- Cu0.53Ni0.47 (wrought, nominal 55 wt% Cu, 298 K): thermal conductivity (measured) 19.5 W/(m K)
- Al2O3 (R-3c, α (corundum), 573 K): thermal conductivity (measured) 19.7 W/(m K)
- Cd (373 K): thermal conductivity (measured) 91.7 W/(m K)
- Nd2S3 (α, approximate, 373 K): thermal conductivity (measured) 2.9 W/(m K)
- KH2PO4 (300 K): thermal conductivity (measured) 2.1 W/(m K)
- W: thermal conductivity (measured) 166 W/(m K)
- PbTe (n-type, doped thermoelectric, 670 K): thermal conductivity (measured) 1.6 W/(m K)
- SiO2 (amorphous, silica glass, 400 K): thermal conductivity (measured) 1.51 W/(m K)
- Sn (tetragonal, 293 K): thermal conductivity (measured) 66.9 W/(m K)
- TaC (Fm-3m, B1): thermal conductivity (measured) 18.8 W/(m K)
- Pt (293 K): thermal conductivity (measured) 72.7 W/(m K)
- SiC (ceramic, α, sintered, 1273 K): thermal conductivity (measured) 67 W/(m K)